Laboratory data

ZnO (298 K) was studied experimentally, and its exciton binding energy equals 60 meV.